{"formula": "CdYb2S4 (Fd-3m, spinel)", "source": "lab-measured", "unit cell": "a = 11.04 Å"}
{"formula": "Mn5C2 (Pd5B2 type)", "source": "lab-measured", "unit cell": "a = 11.67 Å, b = 4.58 Å, c = 5.09 Å"}
{"formula": "MnS (α, synthetic, 299 K)", "source": "lab-measured", "unit cell": "a = 5.22 Å"}
{"formula": "Al0.975Cu0.025 (Fm-3m, A1 (fcc), solid solubility limit)", "source": "lab-measured", "unit cell": "a = 4.04 Å"}